Values from experiment

Sn (273 K) | measured | volume thermal expansion coefficient 60 10⁻⁶/K
Cu (298 K) | measured | volume thermal expansion coefficient 50 10⁻⁶/K
W (bcc) | measured | volume thermal expansion coefficient 13 10⁻⁶/K
MgCl2(H2O)6 (C2/m, bischofite, 83 to 290 K) | measured | volume thermal expansion coefficient 107 10⁻⁶/K